Reported measurements

formula	electron mobility (measured) [cm²/(V s)]
In0.53Ga0.47As (film, 2.6e+16 carriers per cm³, not intentionally doped, n-type, LPE on semi-insulating InP, Hall, 300 K)	8900
Ga2O3 (7.8e+17 carriers per cm³, β, optical mobility from plasma broadening, taking m*=0.28; n-type, Sn-doped, along a)	41
Ga0.5In0.5P (1e+18 carriers per cm³, n-type, Se-doped, 300 K)	700
Ga2O3 (R-3c, film, α (corundum), Si-doped n-type, heteroepitaxial, mist-CVD)	31.5
Cd2SnO4 (film, 8.9e+20 carriers per cm³, degenerate n-type)	54.5
GaN (film, 6e+19 carriers per cm³, grown on ZnO by pulsed laser deposition)	60
InN (film, 4e+19 carriers per cm³, low-pressure MOVPE, 298 K)	300
ZnO	120
GaP (1e+15 carriers per cm³, undoped n-type, SSD-grown, approximate value, 298 K)	70
GaAs (2e+16 carriers per cm³, n-type, bulk, 300 K)	4500
InN (film, MBE-grown, 150 K)	5100
TaAs (Hall, 10 K)	180000